Laboratory data

K2Ni(CN)4 (61Ni, relative to 15% Cr/Ni alloy, for Ni, 4.2 K) by measurement -> isomer shift -0.05 mm/s
Eu3Ti2O7 (relative to Sm2O3; component with large quadrupole interaction, for Eu, 2.3 K) by measurement -> isomer shift -12.6 mm/s